Measured properties

According to lab measurements, Na3AsO3Se(H2O)12 has a unit cell of a = 9.22 Å, b = 13.018 Å, c = 14.048 Å.